BaSi₂
Band gap: 1.3 eV

SiP₂
Band gap: 2.0 eV